Measured properties

composition, source, standard entropy [J/(mol K)]
"SiO2 (quartz, 298 K)", measured, 41
KCN (298 K), measured, 128